- InAs (split-off band): hole mass (measured) 0.14 m_e
- GaAs (cubic (Td), light holes): hole mass (measured) 0.07 m_e
- P (black phosphorus, photon energy 1.3-3.2 meV, along b): hole mass (measured) 0.28 m_e
- GaAs (F-43m, sphalerite, split-off, 300 K): hole mass (measured) 0.145 m_e
- Ge (Fd-3m, diamond, light holes, 1.3 to 4.2 K): hole mass (measured) 0.043 m_e
- Si (conductivity mass, heavy holes, 4 K): hole mass (measured) 0.49 m_e
- GaSb (F-43m, zincblende, heavy holes): hole mass (measured) 0.25 m_e
- InAs (band curvature, heavy holes, 298 K): hole mass (measured) 0.41 m_e
- PbSe (halite, density-of-states): hole mass (measured) 0.34 m_e
- Cu2Se (α, cubic): hole mass (measured) 0.5 m_e
- InP (heavy holes): hole mass (measured) 0.53 m_e
- AlSb (density-of-states): hole mass (measured) 0.4 m_e
- CdGeAs2 (I-42d, chalcopyrite, 300 K): hole mass (measured) 0.3 m_e
- P (black phosphorus, photon energy 10.4 meV, along c): hole mass (measured) 0.091 m_e
- PbTe (L valley, transverse, 298 K): hole mass (measured) 0.02 m_e
- HgTe (zincblende): hole mass (measured) 0.4 m_e
- PbSe (Fm-3m, halite, band curvature mass, L valleys, longitudinal, 298 K): hole mass (measured) 0.095 m_e
- AlSb: hole mass (measured) 0.39 m_e
- Sb2Te3 (R-3m, upper valence band, pocket principal axis m3): hole mass (measured) 0.127 m_e
- CdS (overall value): hole mass (measured) 0.65 m_e
- ZnO (P63mc, wurtzite): hole mass (measured) 0.58 m_e
- InP (along [111], heavy holes): hole mass (measured) 0.6 m_e
- InAs (low temperature, heavy holes): hole mass (measured) 0.35 m_e
- GaAs (F-43m, zincblende, split-off, density-of-states, below 100 K, recommended value): hole mass (measured) 0.154 m_e